By experiment, one obtains for Nb0.23Zr0.77 (intrinsic diffusion coefficient, for Zr) a diffusion prefactor D0 of 0.0038 cm²/s.
By experiment, one obtains for Fe (α, volume diffusion, dilute, for H, 288 to 1173 K) a diffusion prefactor D0 of 0.000885 cm²/s.
By experiment, one obtains for Nd2O3 (self-diffusion, 99.999% pure, for O) a diffusion prefactor D0 of 0.00013 cm²/s.
Measurements on V0.98Zr0.02 (polycrystal, for V, 1578 to 1888 K) yield a diffusion prefactor D0 of 58 cm²/s.